Laboratory data

Na2B4O7 (318 K) | measured | heat capacity 198 J/(mol K)
Al2O3 (298.15 K) | measured | heat capacity 78.7 J/(mol K)
Y (P63/mmc, α, 298 K) | measured | heat capacity 26.53 J/(mol K)
Na (mean over 0 to 100 C, 273 to 373 K) | measured | heat capacity 29.9 J/(mol K)
Cu2O (Pn-3m, cuprite, 298 K) | measured | heat capacity 63.64 J/(mol K)
Au (99.9% Au, 298 K) | measured | heat capacity 25.7 J/(mol K)
(NH4)2SiF6 (298 K) | measured | heat capacity 228.11 J/(mol K)
KHF2 (I4/mcm, tetragonal, 298 K) | measured | heat capacity 76.82 J/(mol K)
As (rhombohedral, 293 K) | measured | heat capacity 24.7 J/(mol K)
Mg2Pb (300 K) | measured | heat capacity 72.43 J/(mol K)
Sn (approximate value, 294 K) | measured | heat capacity 27.3 J/(mol K)
KMg3(AlSi3O10)(OH)2 (phlogopite) | measured | heat capacity 359 J/(mol K)